Values from experiment

When Bi (rhombohedral, heat of sublimation) is measured, the cohesive energy is 49.95 kcal/mol.
Researchers measured Tc (P63/mmc, hcp, enthalpy of atomization, 298 K) and found that its cohesive energy is 152 kcal/mol.
When ZnI2 is measured, the cohesive energy is 132 kcal/mol.
When GaP (298 K) is measured, the cohesive energy is 165.6 kcal/mol.
When Sr (heat of atomisation at 298 K, 298 K) is measured, the cohesive energy is 39 kcal/mol.
Researchers measured Bi (tabulated as atomization energy of the element) and found that its cohesive energy is 50.1 kcal/mol.
Researchers measured Mn (enthalpy of atomisation at 298 K, 298 K) and found that its cohesive energy is 66.7 kcal/mol.
When Sc (heat of atomization) is measured, the cohesive energy is 93 kcal/mol.
When Bi (sublimation enthalpy at 298 K, 298 K) is measured, the cohesive energy is 47.5 kcal/mol.
Researchers measured Gd (heat of sublimation at 298 K, 298 K) and found that its cohesive energy is 95.75 kcal/mol.
Researchers measured Bi (atomisation enthalpy at 300 K, 300 K) and found that its cohesive energy is 50 kcal/mol.
Researchers measured MnS (six-coordinate structure) and found that its cohesive energy is 185 kcal/mol.
When Kr (Fm-3m, fcc, heat of sublimation) is measured, the cohesive energy is 2.55 kcal/mol.
When C (graphite, standard enthalpy of atomization, not 0 K, 298 K) is measured, the cohesive energy is 171.3 kcal/mol.
Researchers measured Li (heat of atomization at 0 K, 0 K) and found that its cohesive energy is 38.44 kcal/mol.
Researchers measured Sb (heat of atomization at 300 K, 300 K) and found that its cohesive energy is 62 kcal/mol.
Researchers measured Zn (heat of atomisation at 298 K, 298 K) and found that its cohesive energy is 31.25 kcal/mol.
When S (enthalpy of atomisation at 298 K, 298 K) is measured, the cohesive energy is 66.29 kcal/mol.
Researchers measured Rh (heat of atomization at 298 K, 298 K) and found that its cohesive energy is 133 kcal/mol.
Researchers measured Ru (enthalpy of atomization at 298.15 K, 298 K) and found that its cohesive energy is 153 kcal/mol.
Researchers measured Si (enthalpy of atomisation) and found that its cohesive energy is 106 kcal/mol.
Researchers measured K2O (298 K) and found that its cohesive energy is 185 kcal/mol.
When Si (enthalpy of atomization at 298.15 K, 298 K) is measured, the cohesive energy is 108.4 kcal/mol.
Researchers measured Ar (fcc, 0 K) and found that its cohesive energy is 1.85 kcal/mol.
When V (heat of atomisation) is measured, the cohesive energy is 123 kcal/mol.
Researchers measured Te (tabulated as atomization energy of the element) and found that its cohesive energy is 47 kcal/mol.
Researchers measured Ti (enthalpy of atomization at 300 K, 300 K) and found that its cohesive energy is 112 kcal/mol.
Researchers measured Ar (solid, heat of sublimation at 0 K, 0 K) and found that its cohesive energy is 1.85 kcal/mol.
When BeO (four-coordinate structure) is measured, the cohesive energy is 283 kcal/mol.
Researchers measured Ni (heat of sublimation at 25 C, 298 K) and found that its cohesive energy is 103 kcal/mol.
When Mn (heat of sublimation to free atoms, 298 K) is measured, the cohesive energy is 68.1 kcal/mol.
When As (heat of atomization, 300 K) is measured, the cohesive energy is 69 kcal/mol.